{"formula": "Cu (at 400 nm, 298 K)", "source": "measured", "extinction coefficient": 2.2}
{"formula": "VSi2 (P6222, at 619.9 nm, C40, in the basal plane)", "source": "measured", "extinction coefficient": 2.9}
{"formula": "Pd2Si (at 1549.8 nm, hexagonal, along c)", "source": "measured", "extinction coefficient": 5.4}
{"formula": "Ir3Si5 (film, at 590.4 nm, polycrystalline film)", "source": "measured", "extinction coefficient": 1.8}
{"formula": "Ta (at 622 nm, bulk)", "source": "measured", "extinction coefficient": 2.9}
{"formula": "Fe (at 775 nm)", "source": "measured", "extinction coefficient": 3.3}
{"formula": "K (film, at 404.7 nm, evaporated)", "source": "measured", "extinction coefficient": 0.56}
{"formula": "Fe (film, at 650 nm)", "source": "measured", "extinction coefficient": 3.4}